composition	unit cell (measured)
Tl4GeS4 (monoclinic)	a = 12.44 Å
NaHf2(PO4)3 (hexagonal axes)	a = 8.76 Å, c = 22.68 Å
Ti5Rh3Nb2 (Pm-3m, CsCl type)	a = 3.136 Å
PuS (Fm-3m, NaCl type)	a = 5.537 Å
LiFe6Ge5 (rhombohedral, hexagonal axes)	a = 5.048 Å, c = 43.64 Å
Ni3Ta (polycrystal, monoclinic, phase within multiphase Ni-Al-Ta alloy, dissolves about 2-3 at.% Al)	a = 5.09 Å
TlGd3C (Pm-3m, cubic antiperovskite)	a = 4.945 Å
Ga3Rb (I-4m2, Ga3Rb type)	a = 6.315 Å, c = 15 Å
CaKP3O9 (orthorhombic, Pmcn setting)	a = 7.316 Å, b = 12.44 Å, c = 9.955 Å
CuInGeSe4 (tetragonal)	a = 5.565 Å
Mo2Fe3 (hexagonal)	a = 4.75 Å, c = 25.68 Å
Dy2O3 (Ia-3, cubic C-type (bixbyite))	a = 10.667 Å
La2.02Tb1.98Ge3S12 (trigonal)	a = 19.263 Å, c = 7.926 Å
(N2H6)2F2GeF6	a = 5.408 Å, b = 13.721 Å, c = 10.832 Å
H2O (ice, 273 K)	a = 4.52 Å, c = 7.36 Å
Ca3SiO5 (monoclinic)	a = 33.083 Å, b = 7.027 Å, c = 18.499 Å